Reported measurements

compound, source, optical gap [eV]
"CdTe (F-43m, film, zinc blende, undoped, spray-pyrolysed polycrystalline film, optical transmittance)", measured, 1.58
"ZnO (P63mc, powder, wurtzite, hydrothermal powder, 32.8 nm crystallites, oxygen vacancies present, diffuse reflectance Tauc plot)", measured, 3.22
"TiO2 (powder, anatase, diffuse reflectance)", measured, 3.16
"Cu3AsSe4 (powder, diffuse reflection, 300 K)", measured, 0.88
"Sn1.32S (Pnma, film, herzenbergite, orthorhombic, direct Tauc plot; sulfur-deficient film heated at 200 C, Tauc plot)", measured, 1.88
V2O5 (direct allowed transition), measured, 2.3
"V2O5 (film, indirect allowed transition, magnetron sputtered, 300 K)", measured, 2.16
"Si (amorphous, film, hydrogenated a-Si:H, deposited at 75 C)", measured, 1.9
KCl (band gap or two-photon absorption threshold), measured, 8.5
"Bi2S3 (film, RF-sputtered at 100 C, Tauc plot)", measured, 1.12
"CdS (film, ILGAR-grown, annealed at 375 C, mixed hexagonal and cubic, possible residual chlorine)", measured, 2.45
"ZnO (P63mc, film, wurtzite, direct allowed, polycrystalline, Zn-rich, 45 nm thick, ALD at 100 C, Tauc plot, 298 K)", measured, 3.35
"Zn2In2S5 (hexagonal, from fundamental absorption edge, 300 K)", measured, 2.5
"Bi2O3 (P21/c, powder, monoclinic, direct, UV-Vis diffuse reflectance)", measured, 2.6
"RbBr (approximate one-photon absorption edge, two-photon data at 20 K and 80 K)", measured, 7.2
"ZnO (film, deposited at 100 C, annealed at 300 C, spectroscopic ellipsometry)", measured, 3.19